Reported measurements

According to lab measurements, TiH2 (fcc, made by self-propagating combustion synthesis) has a unit cell of a = 4.44 Å.
According to lab measurements, Ni10P3Sn5 (Ni10P3Sn5 type, triclinic, annealed at 700 °C, in Ni-P-Sn multiphase sample) has a unit cell of c = 10.13 Å.
In the laboratory, AlCoCrCu0.5FeNi (polycrystal, bcc, as-cast) shows a unit cell of a = 2.87 Å.
According to lab measurements, Te6O11Cl2 (monoclinic, unique axis c, gamma 120.19 deg) has a unit cell of a = 6.84 Å, b = 6.8 Å, c = 15.23 Å.
In the laboratory, Mg12Nd (I4/mmm, tetragonal) shows a unit cell of a = 10.3 Å, c = 5.9 Å.
In the laboratory, Pt3Si (α, low-temperature, GePt3 type) shows a unit cell of a = 7.7 Å, b = 7.76 Å, c = 7.76 Å.
According to lab measurements, NaTaGeO5 (sphene type) has a unit cell of a = 6.84 Å, b = 8.92 Å, c = 7.42 Å.
According to lab measurements, NH4HgCl2(SCN) has a unit cell of b = 4.17 Å.
According to lab measurements, Fe1.18Ti1.82O5 (pseudobrookite, 298 K) has a unit cell of a = 9.8 Å, b = 10.03 Å, c = 3.75 Å.
According to lab measurements, Mg1.2Fe1.7Nb0.1O4 (Fd-3m, ceramic, spinel, slowly cooled from 1200 C) has a unit cell of a = 8.38 Å.
In the laboratory, BaFe7O11 (R-3m, Y-type hexagonal ferrite) shows a unit cell of a = 5.88 Å, c = 43.6 Å.
In the laboratory, Li3VF6 (β (β-Li3VF6 type)) shows a unit cell of a = 14.4 Å, b = 8.69 Å, c = 10.08 Å.